The band gap of Nb2CS2 is 0 eV, as it is metallic.

Nb2AsC is a metallic conductor, and has no band gap.